Table 9. Forbidden gap of some solids
Material	Eg (eV)
TaNi2Al	0
TaS3	0.14